By experiment, one obtains for Dy (4p3/2, for Dy) a core-level binding energy of 293.2 eV. Measurements on Ru (3d5/2, for Ru) yield a core-level binding energy of 280 eV. By experiment, one obtains for SrTiO3 (Pm-3m, cubic perovskite, Ti 2p3/2, main fitted peak, before Ar+ etching, for Ti, 298 K) a core-level binding energy of 458.06 eV. Measurements on Tl2O (4d5/2, C1s at 285.0 eV, for Tl) yield a core-level binding energy of 385 eV. Measurements on Y0.70Ca0.30MnO3 (1s, C 1s at 284.8 eV, for O) yield a core-level binding energy of 529.6 eV. Measurements on In2O3 (3d5/2, for In) yield a core-level binding energy of 444.3 eV. By experiment, one obtains for In2O3 (3s, for In) a core-level binding energy of 828 eV. Measurements on Cu (film, 3p, lower-energy peak of doublet, after 20 s sputtering, for Cu) yield a core-level binding energy of 75.5 eV. Measurements on AlF3 (α, Al 2s, for Al) yield a core-level binding energy of 122 eV. By experiment, one obtains for NaN3 (1s, central N atom of azide, for N) a core-level binding energy of 403.7 eV. By experiment, one obtains for NaCl (2p, relative to vacuum level, for Na) a core-level binding energy of 35.8 eV. By experiment, one obtains for La1.9Bi0.1Cu0.5Mn1.5O6 (Pnma, orthorhombic perovskite, O 1s, lattice oxygen, for O) a core-level binding energy of 528.86 eV. Measurements on Na2WO4 (1s, for Na) yield a core-level binding energy of 1071.8 eV. By experiment, one obtains for SiC (F-43m, 3C, 2p, for Si) a core-level binding energy of 100.3 eV. By experiment, one obtains for Ni (2p3/2, for Ni) a core-level binding energy of 852.75 eV. Measurements on Fe2O3 (2p, species in wear transfer film, C 1s at 284.8 eV, for Fe) yield a core-level binding energy of 710.9 eV. Measurements on MoO3 (3d3/2, for Mo) yield a core-level binding energy of 236.2 eV. Measurements on TiO (Ti 2p3/2, for Ti) yield a core-level binding energy of 454.9 eV. By experiment, one obtains for Pd (4p, unresolved doublet, for Pd) a core-level binding energy of 51.8 eV. Measurements on Rh (N2,3, for Rh) yield a core-level binding energy of 48 eV. By experiment, one obtains for Li6PS5Cl (argyrodite, S 2p, beneath reacted Li overlayer, for S) a core-level binding energy of 162.4 eV. Measurements on NaI (2p, for Na) yield a core-level binding energy of 33.4 eV. Measurements on TiO (2p1/2, for Ti) yield a core-level binding energy of 460.2 eV. By experiment, one obtains for Al2O3 (O 1s, oxide at Al/polymer interface, for O) a core-level binding energy of 532.3 eV.